Some typical values of the band gap are 0 eV for NdMo6Se8 and 0 eV for Mo7Ir3.